Experimental results

By experiment, one obtains for IrMo3 (Pm-3n, A15) a superconducting temperature of 8.11 K. By experiment, one obtains for Tl (α) a superconducting temperature of 2.38 K. Measurements on Ta34Nb33Hf8Zr14Ti11 (bcc, arc melted, nominal composition) yield a superconducting temperature of 7.3 K. By experiment, one obtains for Ti0.42V0.58 a superconducting temperature of 7.52 K.